Laboratory data

As measured, LiB3O5 (Pna21, incongruent, peritectic decomposition) is found to have a melting point of 834 °C.

As measured, Nb4Si (hexagonal, incongruent) is found to have a melting point of 1950 °C.

FeS (approximate) was studied experimentally, and its melting point equals 1190 °C.

As measured, K2ZnCl4 is found to have a melting point of 450 °C.

Pu (Im-3m, epsilon, bcc) was studied experimentally, and its melting point equals 637 °C.

As measured, Fe2Hf (congruent) is found to have a melting point of 1820 °C.

Co2B was studied experimentally, and its melting point equals 1260 °C.

As measured, PI3 is found to have a melting point of 55 °C.